Al(UO2)3(PO4)2(OH)3(H2O)5.5 (mundite, calculated from X-ray cell) | lab-measured | density 4.295 g/cm³
Li2SO4 (P21/c, monoclinic) | lab-measured | density 2.221 g/cm³
KN(NO2)2 | lab-measured | density 2.171 g/cm³
CaAl2Si2O8 (anorthite, specific gravity of mineral) | lab-measured | density 2.76 g/cm³
Ac (Fm-3m, fcc) | lab-measured | density 10.01 g/cm³
Pb (chemically pure) | lab-measured | density 11.34 g/cm³
Al2SiO5 (kyanite, 293 K) | lab-measured | density 3.67 g/cm³
FeOOH (Pnma, goethite (α)) | lab-measured | density 4.26 g/cm³